SiO2 (amorphous, self-diffusion in fused silica, for O, 1198 to 1498 K) | measured | activation energy of diffusion 3.1 eV
NaCl (for Zn, 813 to 993 K) | measured | activation energy of diffusion 1.1 eV
Nb (impurity diffusion, for O) | measured | activation energy of diffusion 1.2 eV
Si (approximate, for Si) | measured | activation energy of diffusion 4.9 eV